composition, source, melting point [°C]
NaHSO4(H2O), measured, 58.5
EuF2, measured, 1371
NiMo (incongruent), measured, 1345
Bi12TiO20 (sillenite), measured, 880
"Ti3Al (α2, ordered hexagonal close packed)", measured, 1600
NbCl5, measured, 208.3
H3PO4 (orthorhombic), measured, 41.8
"Mg2Sn (Fm-3m, antifluorite)", measured, 795
SiCl3NCO, measured, -69
TiC (approximate), measured, 3200
Cu5Si, measured, 825
KCN, measured, 620
N2H4(HNO3)2 (solid), measured, 104
InBr3, measured, 435
TaBr5, measured, 265
YIn (congruent), measured, 1220